Reported measurements

In the laboratory, SiC (ceramic, substrate ceramic) shows a Young's modulus of 400 GPa.
In the laboratory, Fe80B20 (amorphous, magnetically saturated, 298 K) shows a Young's modulus of 169 GPa.